Experimental results

composition & method & unit cell \\
\hline
KFe3(SO4)2(OH)6 (R-3m, jarosite, synthetic, heated to 200 C) & experiment & a = 7.3 Å, c = 17.216 Å \\
Cs2AgScCl6 (Fm-3m, elpasolite (cubic K2NaAlF6 type)) & experiment & a = 10.452 Å \\
Nb3Si (Ni3P type) & experiment & a = 10.39 Å, c = 5.17 Å \\
YbF2 (Fm-3m, CaF2 type) & experiment & a = 5.599 Å \\
FeSi2 (tetragonal) & experiment & a = 2.684 Å, c = 5.128 Å \\
Nd(Co0.45Fe0.55)9Si2 (I41/amd, polycrystal, BaCd11-derived tetragonal, along a) & experiment & a = 9.913 Å \\
CuInSnS4 (F-43m, film, sphalerite, cubic sphalerite subcell, spray pyrolysis) & experiment & a = 5.53 Å \\
Bi2Sr2Nb2.67Zn0.33O12 & experiment & a = 5.528 Å, b = 5.535 Å, c = 33.515 Å \\
K5Fe3(SO4)6(OH)2(H2O)9 (metavoltine, artificial, water content uncertain) & experiment & a = 19.47 Å, c = 18.64 Å \\
Cd(OH)2 (P-3m1, C6 type (CdI2)) & experiment & a = 3.49 Å, c = 4.69 Å \\
Mg3Pb3TeP2O14 (polycrystal, trigonal) & experiment & a = 8.401 Å, c = 5.213 Å \\
CsSc(B2P3O11(OH)3) (orthorhombic) & experiment & b = 18.333 Å \\